Measured properties

| compound | Debye temperature [K], experimental |
|---|---|
| SrF2 (Fm-3m, CaF2 type, elastic) | 380 |
| InP (F-43m, sphalerite, from heat capacity at the stated temperature, calorimetric, 80 K) | 357 |
| Ba8Au6Ge40 (type-I clathrate, calorimetric) | 249 |
| Zn (low-temperature limit, calorimetric) | 329 |